## V
Measured results
work function: 4.12 eV

## TiO
Measured results
work function: 4.7 eV

## Au
Measured results
work function: 5.15 eV

## Th
Measured results
work function: 3.51 eV

## W (Im-3m, (110) face, bcc)
Measured results
work function: 5.25 eV

## Pt ((320) face, relative to total-emission value 5.32 eV)
Measured results
work function: 5.22 eV

## Fe2O3 ((0001) face, α, ion-bombarded surface)
Measured results
work function: 4.5 eV

## Al0.25Ga0.75N (film, (000-1) face, Si-doped n-type, N-polarity, 20 nm strained on GaN, cleaned surface)
Measured results
work function: 2.9 eV

## Ba (average over faces)
Measured results
work function: 2.52 eV

## Ni (mean of literature values)
Measured results
work function: 4.91 eV

## W ((110) face, effective thermionic (Richardson) work function, best estimate from several measurements)
Measured results
work function: 5.3 eV

## Mg (polycrystal, preferred literature value)
Measured results
work function: 3.65 eV

## Au (typical value, 293 K)
Measured results
work function: 4.9 eV

## W (polycrystal, clean wire)
Measured results
work function: 4.54 eV

## Pt
Measured results
work function: 5.34 eV

## WSe2 (effective work function of 2D material layer, surface not stated clean)
Measured results
work function: 4.45 eV

## W (Im-3m, (321) face, bcc)
Measured results
work function: 4.54 eV

## ZrO2
Measured results
work function: 4.2 eV

## Cu (Richardson value)
Measured results
work function: 4.57 eV

## Co3O4
Measured results
work function: 6.3 eV

## Si ((100) face, p-type, not well substantiated)
Measured results
work function: 4.91 eV

## Ta (mean of literature values)
Measured results
work function: 4.13 eV

## ZrSi2
Measured results
work function: 3.9 eV

## Re (filament surface before oxidation or carburisation)
Measured results
work function: 5.4 eV